Ag8GeTe6 (directly measured, not X-ray, 298 K) by measurement -> density 7.22 g/cm³